[measured] Si (double donor, 0/+, isolated, ground state 1s(A1), for Te): defect level below the conduction band = 198.8 meV